Values from experiment

Experiments find that La4Ge3Se10S2 (rhombohedral, calculated from X-ray cell) has a density of 5.53 g/cm³.
Experiments find that KAlSiO4 (kaliophylite) has a density of 2.61 g/cm³.
Experiments find that MgSO4(H2O)6 (hexahydrite) has a density of 1.732 g/cm³.
Experiments find that Ba(IO3)2(H2O) (291 K) has a density of 4.657 g/cm³.
Experiment gives HgO (Pnma, montroydite, synthetic) a density of 11.2 g/cm³.
Experiments find that NaAlSi3O8 (albite, triclinic) has a density of 2.62 g/cm³.
Experiments find that La (99.6% pure) has a density of 6.155 g/cm³.
Experiments find that LaGa0.62Sn0.32Sb2 (LaSn0.75Sb2 type) has a density of 6.923 g/cm³.